C (graphite, for C, 2423 to 2620 K) | experimental | activation energy of diffusion 163 kcal/mol
UO2 (Fm-3m, fluorite, low-temperature, interstitialcy mechanism, for O) | experimental | activation energy of diffusion 28 kcal/mol
U (polycrystal, β, for Co, 965 to 1036 K) | experimental | activation energy of diffusion 27.45 kcal/mol
Fe (α (bcc), for Ni) | experimental | activation energy of diffusion 61.9 kcal/mol